Reported measurements

Researchers measured ThO2 (1273 K) and found that its Young's modulus is 201 GPa.

Researchers measured Si (film, polycrystalline film, approximate) and found that its Young's modulus is 160 GPa.

Researchers measured Pt0.678Rh0.322 (298 K) and found that its Young's modulus is 237.4 GPa.

Researchers measured Fe and found that its Young's modulus is 210 GPa.

Researchers measured UB4 (298 K) and found that its Young's modulus is 440 GPa.

Researchers measured Si (Fd-3m, diamond, along [110]) and found that its Young's modulus is 169 GPa.

Researchers measured SiC (alpha, 293 K) and found that its Young's modulus is 476 GPa.

Researchers measured Mo (fibre or wire, along its axis) and found that its Young's modulus is 359 GPa.

When Sb (rhombohedral) is measured, the Young's modulus is 79 GPa.

Researchers measured Cu (approximate value) and found that its Young's modulus is 120 GPa.

Researchers measured SrTiO3 and found that its Young's modulus is 303 GPa.

Researchers measured V (293 K) and found that its Young's modulus is 130 GPa.

When Ni (300 K) is measured, the Young's modulus is 224.5 GPa.

When Pb is measured, the Young's modulus is 15 GPa.

When (ZrO2)0.974(Y2O3)0.026 (ceramic, tetragonal, sintered, density 5.835 g/cm3) is measured, the Young's modulus is 204 GPa.

When Pt is measured, the Young's modulus is 160 GPa.

When SiC (ceramic, pressureless sintered, with sintering additives) is measured, the Young's modulus is 410 GPa.

Researchers measured SiC (ceramic, X-ray elastic constant from (2.0.15) plane, sintered, textured) and found that its Young's modulus is 446 GPa.

Researchers measured Nd (α, 298 K) and found that its Young's modulus is 41.4 GPa.

Researchers measured Al2O3 (ceramic, sample density 3.91 g/cm3) and found that its Young's modulus is 385 GPa.

When Cu6Sn5 (hexagonal, compression axis 88 degrees from c-axis, along 88° from c, 298 K) is measured, the Young's modulus is 115 GPa.

Researchers measured Ag (bulk) and found that its Young's modulus is 80 GPa.

Researchers measured Mg (P63/mmc, hcp, along c) and found that its Young's modulus is 50.31 GPa.

When SiC (hexagonal) is measured, the Young's modulus is 448 GPa.

When Al2O3 (ceramic, sintered, 99.5% pure, density 3.90 g/cm3) is measured, the Young's modulus is 372 GPa.

When Al2O3 (R-3c, polycrystal, alpha, 1273 K) is measured, the Young's modulus is 378.5 GPa.

When Ag (polycrystal) is measured, the Young's modulus is 73.58 GPa.

Researchers measured SiC (ceramic, alpha, sintered) and found that its Young's modulus is 410 GPa.

Researchers measured SiC (CVD material) and found that its Young's modulus is 380 GPa.

Researchers measured La and found that its Young's modulus is 34 GPa.

When Pt (polycrystal, annealed, 296 K) is measured, the Young's modulus is 168 GPa.

When Ti (>99% purity) is measured, the Young's modulus is 107 GPa.